Experimental results

In the laboratory, La0.4Gd0.6MgAl11O19 (P63/mmc, magnetoplumbite type) shows a unit cell of a = 5.565 Å, c = 21.89 Å. According to lab measurements, KAl(SO4)2 has a unit cell of a = 4.709 Å, c = 7.94 Å. According to lab measurements, CaFe0.85Co0.15AsH (P4/nmm, ZrCuSiAs structure) has a unit cell of c = 8.22 Å. In the laboratory, Pb5Sb4S11 (α, monoclinic, mineral boulangerite) shows a unit cell of b = 23.54 Å. According to lab measurements, La1.725Sr0.275CuO4 (I4/mmm) has a unit cell of a = 3.767 Å, b = 3.767 Å, c = 13.225 Å. In the laboratory, Ta2Hf6O17 (powder, orthorhombic, 293 K) shows a unit cell of a = 4.91 Å, b = 5.07 Å, c = 5.24 Å. According to lab measurements, (NO)2IrF6 (hexagonal cell) has a unit cell of a = 10.01 Å, c = 3.53 Å. In the laboratory, K2Mo15S19 (R-3c) shows a unit cell of a = 9.36 Å, c = 56.22 Å. In the laboratory, Sn (I41/amd, polycrystal, β-Sn, matrix phase in melt-spun Sn-3.5Ag alloy) shows a unit cell of a = 5.83 Å, c = 3.182 Å. According to lab measurements, Al2LiMn3O9(H2O)3 (powder, lithiophorite, monoclinic, natural, supercell with tripled b) has a unit cell of b = 8.73 Å. According to lab measurements, Cs3BP2 (monoclinic) has a unit cell of a = 9.834 Å, b = 9.674 Å, c = 9.859 Å. According to lab measurements, Co2VGa (298 K) has a unit cell of a = 5.786 Å. In the laboratory, TiN (Fm-3m, NaCl type, 50.0 at.% N, 298 K) shows a unit cell of a = 4.241 Å. According to lab measurements, K (Im-3m, bcc, equilibrium value at absolute zero) has a unit cell of a = 5.25 Å. In the laboratory, Mn4N0.85 (Pm-3m, ε, cubic perovskite type, 293 K) shows a unit cell of a = 3.851 Å. In the laboratory, (NH4)2UO2(SO4)2(H2O)2 shows a unit cell of a = 20.53 Å, b = 7.3 Å, c = 7.74 Å. In the laboratory, Mg3Si4O10(OH)2 (talc, triclinic P-1 cell) shows a unit cell of a = 5.291 Å. According to lab measurements, ZrSiO4 (I41/a, scheelite type) has a unit cell of a = 4.73 Å, c = 10.48 Å. In the laboratory, MgO (Fm-3m, NaCl type, regression of lattice parameter data, value at 0 C, 273 K) shows a unit cell of a = 4.21 Å. In the laboratory, TaN (ε) shows a unit cell of a = 5.191 Å, c = 2.906 Å. In the laboratory, CsHgSbSe3 (orthorhombic) shows a unit cell of a = 4.444 Å, b = 15.514 Å, c = 11.261 Å. In the laboratory, Bi (R-3m, As type, hexagonal axes) shows a unit cell of a = 4.537 Å, c = 11.838 Å. In the laboratory, Hg3S2Cl2 (I213, α, cubic) shows a unit cell of a = 8.94 Å. In the laboratory, Mo2C (polycrystal, alpha-Mo2C, orthorhombic, nominal composition Mo0.65C0.35) shows a unit cell of a = 4.736 Å, b = 6.024 Å, c = 5.217 Å. In the laboratory, LiNaCO3 (hexagonal) shows a unit cell of a = 8.24 Å, c = 3.28 Å. According to lab measurements, Ag2Mo6Se6 (M2Mo6X6 type, hexagonal) has a unit cell of c = 4.49 Å. In the laboratory, CaF2 (Fm-3m, fluorite type) shows a unit cell of a = 5.463 Å. In the laboratory, GaHo3S6 (orthorhombic) shows a unit cell of a = 10.41 Å, b = 13.17 Å, c = 6.43 Å. In the laboratory, LaSe (fcc) shows a unit cell of a = 6.067 Å. In the laboratory, Cs2OsCl6 shows a unit cell of a = 10.21 Å. According to lab measurements, BaCs4(PO3)6 has a unit cell of a = 11.541 Å, c = 9.112 Å. According to lab measurements, Bi2Sr2CaCu2O8 (Bi2212) has a unit cell of c = 30.7 Å.